How wide is the bandgap in lead bismuth niobate (PbBi₂Nb₂O₉)? It's around 2.88 eV.

Pb₂VO₂(SeO₃)₂Cl has a 2.41 eV bandgap.

KPbBiSe₃ possesses a bandgap of 0.58 eV.

The conduction band of La₂PbSe₄ lies 1.26 eV above its valence band.